Measured properties

As measured, Mg (293 K) is found to have a resistivity of 4.46 μΩ cm.